Experimental results

Measurements on NiCl2(H2O)6 (298.15 K) yield a standard entropy of 82.3 cal/(mol K).
By experiment, one obtains for CaTiO3 (perovskite, 298 K) a standard entropy of 22.4 cal/(mol K).
By experiment, one obtains for Ni7Si13 (298 K) a standard entropy of 105.11 cal/(mol K).
Measurements on K2Al2Si6O16 (microcline, 298 K) yield a standard entropy of 102.2 cal/(mol K).